- Sb4Cl15F5: melting point (experimental) 79 °C